Values from experiment

Researchers measured Rh (film, fcc, electrodeposited) and found that its Vickers hardness is 900 kgf/mm².